Laboratory data

formula, source, standard entropy [J/(mol K)]
"AsS (α, realgar, 298.15 K)", experimental, 62.9
MoBr3 (298 K), experimental, 175
"Ca2Al2FeSi3O12(OH) (epidote, derived from phase equilibrium experiments, 298 K)", experimental, 328
KReO4 (tetragonal), experimental, 168
"Cu2S (α, 298.15 K)", experimental, 116.15
"MgSiO3 (enstatite (monoclinic), 298 K)", experimental, 67.86
Ni0.95Se (298.15 K), experimental, 71.4
CaC2 (298 K), experimental, 69.96
"NaCl (Fm-3m, halite, 298.15 K)", experimental, 72.14
Ti, experimental, 30.36
"S (α, rhombic, 298 K)", experimental, 32.07
PbWO4 (298 K), experimental, 167.4